Laboratory data

By experiment, one obtains for H (solid, para-hydrogen, at T about half the Debye temperature, calorimetric) a Debye temperature of 115 K.
Measurements on Ne (solid, for T near half the Debye temperature, calorimetric) yield a Debye temperature of 60 K.
By experiment, one obtains for Pu (determined at low temperature) a Debye temperature of 150 K.
By experiment, one obtains for YBa2Cu3O6.5 (tetragonal, calorimetric) a Debye temperature of 350 K.
Measurements on Ag (from low-temperature heat capacity, calorimetric) yield a Debye temperature of 225 K.
By experiment, one obtains for Mg2SiO4 (γ (spinel), mean from high-temperature heat capacity, 350-700 K, calorimetric, 350 to 700 K) a Debye temperature of 1019 K.
Measurements on Li (from low-temperature T^3 heat capacity, calorimetric) yield a Debye temperature of 370 K.
By experiment, one obtains for Zn (from measurements near half the Debye temperature) a Debye temperature of 250 K.
Measurements on InSb yield a Debye temperature of 170 K.
By experiment, one obtains for Bi2Sr2CaCu2O8 (ceramic, calorimetric) a Debye temperature of 250 K.
By experiment, one obtains for Sb (low-temperature limit, approximate) a Debye temperature of 211 K.
By experiment, one obtains for Hf (from heat capacity at T near half the Debye temperature, calorimetric) a Debye temperature of 195 K.
Measurements on Nb3Sn (elastic, 300 K) yield a Debye temperature of 324 K.
Measurements on Al2O3 (elastic, 300 K) yield a Debye temperature of 1034 K.
Measurements on CuGaTe2 (I-42d, chalcopyrite) yield a Debye temperature of 183 K.
By experiment, one obtains for NbC (per gram-atom of alloy, calorimetric) a Debye temperature of 761 K.
By experiment, one obtains for Ag (polycrystal, calculated from measured polycrystalline elastic constants, elastic) a Debye temperature of 215 K.
By experiment, one obtains for SN (calorimetric) a Debye temperature of 170 K.
By experiment, one obtains for Tl (fit where heat capacity is half the Dulong-Petit value, calorimetric) a Debye temperature of 96 K.
Measurements on Fe (bcc, elastic, 298 K) yield a Debye temperature of 473 K.
By experiment, one obtains for KCl (from measured elastic constants, elastic) a Debye temperature of 246 K.
By experiment, one obtains for W (limit as T approaches 0 K) a Debye temperature of 400 K.
Measurements on Bi (average over temperature range, calorimetric) yield a Debye temperature of 111 K.
By experiment, one obtains for InSb (F-43m, sphalerite, equivalent Debye temperature from Cv at T, calorimetric, 140 K) a Debye temperature of 238 K.
Measurements on C (Fd-3m, diamond, elastic, 300 K) yield a Debye temperature of 2242 K.
Measurements on LiF (Fm-3m, rocksalt, low-temperature limit, calorimetric) yield a Debye temperature of 735 K.
By experiment, one obtains for Nb a Debye temperature of 254 K.
Measurements on Pd2Si (Bloch-Grüneisen fit, current along given direction, along c, resistivity) yield a Debye temperature of 200 K.
By experiment, one obtains for EuS (Fm-3m, NaCl type, elastic) a Debye temperature of 276 K.
Measurements on Pb (from specific heat at T near half the Debye temperature, calorimetric) yield a Debye temperature of 85 K.
By experiment, one obtains for KBr (fit of Debye model to heat capacity, calorimetric) a Debye temperature of 177 K.
By experiment, one obtains for Th (for T near half the Debye temperature, calorimetric) a Debye temperature of 140 K.